Experimental results

Task: give the experimental result for Na2MgVF7 (orthorhombic weberite).
Answer: unit cell a = 7.24 Å, b = 10.3 Å, c = 7.45 Å